By experiment, one obtains for TbFeO3 (N2, lower transition) a Néel temperature of 8.4 K.